Reported measurements

(Zn0.97Mn0.03)3(PO4)2 (γ) | experimental | unit cell a = 7.54 Å, b = 8.47 Å, c = 5.07 Å
NH4Cl (Fm-3m, β, rocksalt) | experimental | unit cell a = 6.53 Å
DyCo0.56Ge2 (CeNiSi2 type) | experimental | unit cell a = 4.1 Å, b = 16.07 Å, c = 4.02 Å
Cu0.5234Zn0.4766 (Pm-3m, β') | experimental | unit cell a = 2.95 Å
Mn2Sb (P4/nmm, Cu2Sb type) | experimental | unit cell a = 4.08 Å, c = 6.56 Å
PbZr0.4Ti0.6O3 (film, tetragonal, 50 nm epitaxial film on SrTiO3 (100), strained in-plane, derived from measured spacings) | experimental | unit cell a = 4.02 Å
DyAlO3 (orthorhombic) | experimental | unit cell a = 5.21 Å, b = 5.32 Å, c = 7.39 Å
Cd3Mn2Ge3O12 (garnet) | experimental | unit cell a = 12.27 Å
CoSe (hP4) | experimental | unit cell a = 3.62 Å
Tl4PbSe3 (tetragonal) | experimental | unit cell c = 12.64 Å
Th(WO4)2 (hexagonal) | experimental | unit cell a = 17.61 Å, c = 6.26 Å
B2H6 (P63/mmc, hexagonal) | experimental | unit cell a = 4.54 Å, c = 8.69 Å
Co5P3Si2 | experimental | unit cell a = 5.06 Å, b = 3.26 Å, c = 5.65 Å
K0.80TiSe2 | experimental | unit cell a = 3.61 Å
V3Si (simple cubic) | experimental | unit cell a = 4.72 Å
InTlSiS4 (orthorhombic) | experimental | unit cell a = 11.74 Å, b = 17.04 Å, c = 7.29 Å
TaMn2 (P63/mmc, C14) | experimental | unit cell a = 4.87 Å, c = 7.96 Å
Cs3P7 (P41, tetragonal) | experimental | unit cell a = 9.05 Å, c = 16.71 Å
In (tetragonal, face-centred tetragonal cell) | experimental | unit cell a = 4.59 Å, c = 4.94 Å
Ba3B2N4 (orthorhombic) | experimental | unit cell a = 4.25 Å, b = 11.06 Å, c = 14.76 Å
BeAl2O4 (alexandrite, lightly Cr-doped) | experimental | unit cell a = 9.4 Å, b = 5.48 Å, c = 4.42 Å
Cu3(CO3)2(OH)2 (powder, azurite) | experimental | unit cell a = 5.01 Å, b = 5.85 Å, c = 10.35 Å
FeC2O4(H2O)2 (humboldtine) | experimental | unit cell a = 12.06 Å, b = 5.55 Å
La1.85Sr0.15Cu0.975Ni0.025O4 (powder) | experimental | unit cell a = 3.79 Å, c = 13.22 Å
(Fe0.78Mn0.21Mg0.01)3(PO4)2 (sarcopside) | experimental | unit cell a = 10.44 Å, b = 4.77 Å, c = 6.03 Å
CaZrTi2O7 (zirconolite) | experimental | unit cell b = 7.26 Å
Tl2CdNi(NO2)6 | experimental | unit cell a = 10.37 Å
Pu2C3 (I-43d, Pu2C3 type, body-centred cubic) | experimental | unit cell a = 8.13 Å
ZrO2 (P42/nmc, tetragonal, along a, 298 K) | experimental | unit cell a = 3.6 Å
ScO(OH) (γ) | experimental | unit cell a = 4.01 Å, b = 13.01 Å, c = 3.24 Å
(NPBr2)3 | experimental | unit cell a = 14.43 Å
BaMnF4 (A2_1am setting) | experimental | unit cell a = 5.98 Å, b = 15.1 Å, c = 4.22 Å